Reported measurements

According to lab measurements, CaS (Fm-3m, oldhamite, 298 K) has a formation enthalpy of -474.9 kJ/mol. In the laboratory, PbS (298.15 K) shows a formation enthalpy of -100.42 kJ/mol. In the laboratory, BaI2 (298 K) shows a formation enthalpy of -605 kJ/mol. In the laboratory, HPO3 (298 K) shows a formation enthalpy of -948.5 kJ/mol. According to lab measurements, Mn2TiO4 (298 K) has a formation enthalpy of -1753.1 kJ/mol. In the laboratory, Bi2S3 shows a formation enthalpy of -143.2 kJ/mol. According to lab measurements, Cu2O (298 K) has a formation enthalpy of -170 kJ/mol. In the laboratory, Gd2O3 (monoclinic, 298 K) shows a formation enthalpy of -1815.6 kJ/mol. In the laboratory, KNH2 (298 K) shows a formation enthalpy of -128.9 kJ/mol. In the laboratory, Mg3Si2O5(OH)4 (chrysotile, antigorite, 298.15 K) shows a formation enthalpy of -4360 kJ/mol. According to lab measurements, PbI2 (trigonal, 298 K) has a formation enthalpy of -175.5 kJ/mol. In the laboratory, ZrO2 (α, 298 K) shows a formation enthalpy of -1100.8 kJ/mol.